By experiment, one obtains for PbTe a band gap of 0.28 eV. Measurements on Cs2Hg3S4 (direct) yield a band gap of 2.81 eV. Measurements on Cd3P2 (P42/nmc, tetragonal) yield a band gap of 0.55 eV. Measurements on AgGaTe2 (I-42d, chalcopyrite) yield a band gap of 1.2 eV. Measurements on InAs (from conductivity slope or optical absorption edge, not stated which, 298 K) yield a band gap of 0.33 eV. By experiment, one obtains for Ga0.82Al0.18As (film, direct, thick epilayer, photoreflectance, 300 K) a band gap of 1.67 eV. By experiment, one obtains for Cu2Tl2SnS4 (orthorhombic) a band gap of 1.4 eV. By experiment, one obtains for Ru2Si3 (Pbcn, orthorhombic, from electrical measurements) a band gap of 1.04 eV.